EuTe is a semiconductor. Its forbidden gap is about 2.0 eV. The accepted value for the forbidden gap of EuSe is 1.8 eV.